Laboratory data

[experimental] Na3As (P63/mmc, Na3As type, three equatorial neighbours of trigonal bipyramid, for Na-As): bond length = 2.94 Å
[experimental] Mg2SiO4 (Pnma, forsterite, mean of 4 in tetrahedron, for Si-O): bond length = 1.634 Å
[experimental] Hf (to 6 neighbours in adjacent layers, for Hf-Hf, 298 K): bond length = 3.127 Å
[experimental] SnAs (NaCl type, for Sn-As): bond length = 2.84 Å
[experimental] La0.5Ca0.5Mn0.8Cu0.2O3 (Pnma, powder, orthorhombic perovskite, shortest Mn-O(2) bond, nominal composition, for Mn-O, 300 K): bond length = 1.8357 Å
[experimental] LiAlSiO4 (β, four equal Li-O distances, for Li-O): bond length = 2.01 Å
[experimental] NaSn2F5 (terminal Sn-F, for Sn-F): bond length = 2.07 Å
[experimental] (NbSe4)3I (P4/mnc, shorter of two Nb-Nb distances in chain, for Nb-Nb, along c, 298 K): bond length = 3.06 Å
[experimental] Hf (P63/mmc, hcp, for Hf-Hf, 293 K): bond length = 3.15 Å
[experimental] Ag2O (for Ag-O): bond length = 2.05 Å
[experimental] AuTe2Cl (Cmcm, orthorhombic, for Te-Te): bond length = 2.78 Å
[experimental] XeF2XeF4 (solid, in the XeF4 molecules, shorter of two, for Xe-F): bond length = 1.96 Å
[experimental] MnP4 (triclinic 2-layer (2L), average over the six metal-P bonds, for Mn-P): bond length = 2.273 Å
[experimental] Tm (to 6 neighbours in same close-packed layer, for Tm-Tm, 298 K): bond length = 3.538 Å
[experimental] CuNCS (β, for C-S): bond length = 1.68 Å
[experimental] Ga2O3 (C2/m, β, Ga(1)-O(1) bond, tetrahedral Ga, for Ga-O): bond length = 1.8 Å